Laboratory data

As measured, TlI (at 589 nm, 298 K) is found to have a refractive index of 2.78.
As measured, Na3Sc(SO4)3(H2O)5 (at 589 nm, crystals reported as optically biaxial, least principal value) is found to have a refractive index of 1.509.
As measured, Si (at 750 nm) is found to have a refractive index of 3.72.
As measured, Fe(NH4)2Cl5(H2O) (at 589.6 nm, single value for anisotropic crystal) is found to have a refractive index of 1.78.